Experimental results

By experiment, one obtains for Li3ZnGe (δ, incongruent, peritectic) a melting point of 497 °C.
By experiment, one obtains for HfB2 (congruent) a melting point of 3250 °C.
By experiment, one obtains for P4O6 (monoclinic) a melting point of 24 °C.
By experiment, one obtains for Cs a melting point of 28.6 °C.
Measurements on MgCr2O4 (Fd-3m, spinel) yield a melting point of 2350 °C.
By experiment, one obtains for CuI (marshite) a melting point of 605 °C.
Measurements on Cu0.7Zn0.3 (70/30 brass) yield a melting point of 935 °C.
By experiment, one obtains for Co(ClO3)2(H2O)6 a melting point of 61 °C.